Reported measurements

- Ni(NH3)6Cl2 (Fm-3m, K2PtCl6 type): unit cell (measured) a = 10.09 Å
- TiCo2 (P63/mmc, MgNi2 type (C36)): unit cell (measured) a = 4.729 Å, c = 15.423 Å
- CeSi2 (I41/amd, ThSi2 type): unit cell (measured) a = 4.16 Å
- I: unit cell (measured) a = 7.265 Å, c = 9.791 Å
- NH4Br (Pm-3m, CsCl type (B2)): unit cell (measured) a = 4.06 Å
- Li3Sb17S27 (triclinic pavonite homologue N=4): unit cell (measured) a = 4.09 Å, b = 6.68 Å, c = 14.7 Å
- Ba(Co0.5Re0.5)O3 ((NH4)3FeF6 type): unit cell (measured) a = 8.086 Å
- U (Im-3m, γ (bcc), 1045 K): unit cell (measured) a = 3.532 Å
- K2.5Mg2.1Ca1.4Na0.3Al10Si26O72(H2O)28 (P63/mmc, mazzite): unit cell (measured) a = 18.392 Å, c = 7.646 Å
- LiBr (Fm-3m, powder, rock-salt): unit cell (measured) a = 5.5 Å
- Gd2.91Sc1.84Al3.25O12 (Ia-3d, garnet, Czochralski crystal grown from congruent composition): unit cell (measured) a = 12.378 Å
- FeSO3(H2O)3: unit cell (measured) a = 6.591 Å, b = 8.691 Å, c = 8.709 Å
- VO2 (monoclinic): unit cell (measured) a = 5.383 Å, b = 4.538 Å, c = 5.752 Å
- Ag51La14 (P6/m, powder, Ag51Gd14 type): unit cell (measured) a = 12.955 Å, c = 9.525 Å
- Te (A8, 293 K): unit cell (measured) a = 4.45 Å
- LaOF (Fm-3m, fluorite type): unit cell (measured) a = 5.756 Å